Experiments find that Tl2Ba2Ca2Cu3O10 (Tl2223, larger cell, about sqrt2 times the Cu-O-Cu distance) has a unit cell of a = 5.4 Å. Experiments find that CaTiSiO5 (titanite) has a unit cell of a = 6.56 Å, b = 8.72 Å, c = 7.44 Å. Experiment gives Dy2O2Bi (I4/mmm, powder, ThCr2Si2 type, F doped, nominal Dy2O1.2F0.2Bi1.6) a unit cell of a = 3.888 Å, c = 13.132 Å. Experiment gives Ca2KAl5Si10O30(H2O)10 (phillipsite) a unit cell of a = 10 Å, b = 14.25 Å, c = 8.62 Å. Experiments find that InN (hexagonal) has a unit cell of a = 3.533 Å, c = 5.692 Å. Experiments find that TiFe2 has a unit cell of a = 4.78 Å, c = 7.806 Å. Experiment gives Nb1.9V0.1BN (solubility limit, x approximate) a unit cell of a = 3.172 Å, b = 17.841 Å, c = 3.114 Å. Experiments find that Hf2Si (tetragonal) has a unit cell of a = 6.48 Å, c = 5.21 Å. Experiments find that IrBiTe (Pa-3, mayingite) has a unit cell of a = 6.502 Å. Experiments find that Ni3Pb2S2 (shandite) has a unit cell of c = 13.65 Å. Experiment gives Ba(VO)3(P2O7)2 (P11b setting, unique axis c, intergrowth) a unit cell of a = 7.687 Å, b = 10.09 Å, c = 16.746 Å. Experiment gives HgBi2S4 (grumiplucite) a unit cell of c = 13.99 Å. Experiment gives Li2PdSn (cubic, modified Li3Bi type (L2_1C)) a unit cell of a = 6.31 Å. Experiment gives Zn(OH)2 (ε) a unit cell of a = 5.16 Å, b = 8.53 Å, c = 4.92 Å. Experiment gives Fe3Si4O10(OH)2 (minnesotaite, 298 K) a unit cell of b = 9.42 Å. Experiments find that NaTl (Fd-3m, NaTl type, average of four tabulated values, 300 K) has a unit cell of a = 7.467 Å.